Experimental results

Measurements on BaCu(B2O5) (ceramic, at microwave frequency) yield a static permittivity of 7.3.

Measurements on Bi2Te3 (in the basal plane, 15 K) yield a static permittivity of 290.

By experiment, one obtains for SrTiO3 a static permittivity of 300.

Measurements on NaF (Fm-3m, NaCl structure, at 1.6 kHz, 298 K) yield a static permittivity of 4.9.

Measurements on Sr0.88Ca0.12(Li0.25Nb0.75)O3 (ceramic, perovskite, at 9 GHz) yield a static permittivity of 38.

By experiment, one obtains for Ba3CoTa2O9 (ceramic, microwave frequency) a static permittivity of 25.

By experiment, one obtains for Ba3MgTa2O9 (ceramic, sintered at 1640 C) a static permittivity of 24.

Measurements on CuCl (cubic, -43m, unclamped) yield a static permittivity of 10.

By experiment, one obtains for Na0.5K0.5NbO3 (ceramic, hot-pressed, poled, constant stress, along poling axis) a static permittivity of 496.

Measurements on NiO (film, thermally oxidised film) yield a static permittivity of 14.

Measurements on CdTe (zincblende, clamped) yield a static permittivity of 9.4.

By experiment, one obtains for Ca3CuTa2O9 (ceramic, at microwave frequency) a static permittivity of 23.